Values from experiment

[measured] RbBr: spin-orbit splitting of the valence band = 0.48 eV
[measured] ZnTe (low temperature): spin-orbit splitting of the valence band = 0.97 eV
[measured] CdSnP2 (I-42d, chalcopyrite, from observed transition splittings, crystal field separated): spin-orbit splitting of the valence band = 0.1 eV
[measured] CdGeP2 (I-42d, chalcopyrite, from observed transition splittings, crystal field separated): spin-orbit splitting of the valence band = 0.11 eV